Values from experiment

Measurements on La0.7Sr0.2Na0.1MnO3 (powder, rhombohedral, for Mn-O, 298 K) yield a bond length of 1.957 Å.
Measurements on Li(NH3)1.6C10.6 (stage-1 graphite intercalation compound, for C-C) yield a bond length of 1.429 Å.
Measurements on Pb3Bi2S6 (phase III, shortest Bi-S distance, for Bi-S) yield a bond length of 2.8 Å.
Measurements on YbH2 (for Yb-H) yield a bond length of 2.3 Å.
Measurements on PdS2 (PdS2 type, four nearest coplanar S, for Pd-S) yield a bond length of 2.3 Å.
By experiment, one obtains for I2 (Cmce, orthorhombic (A14), for I-I, 293 K) a bond length of 2.71 Å.
Measurements on KAlSi3O8 (low microcline, mean over T2m tetrahedron, Pontiskalk, for Si-O) yield a bond length of 1.609 Å.
By experiment, one obtains for VSe2O6 (bridging O, for Se-O) a bond length of 1.8 Å.
By experiment, one obtains for Li6MoN4 (P42/nmc, fluorite-derived, mean over 4 neighbours, for Mo-N) a bond length of 1.88 Å.
Measurements on CaAl2Si2O8 (P-1, anorthite, mean of T2ozi site, for Si-O) yield a bond length of 1.61 Å.
Measurements on NH4I3 (Pnma, orthorhombic, shorter bond of asymmetric triiodide ion, for I-I) yield a bond length of 2.82 Å.
By experiment, one obtains for Mo6Br12(H2O)2 (I4/m, tetragonal, terminal Br, for Mo-Br) a bond length of 2.587 Å.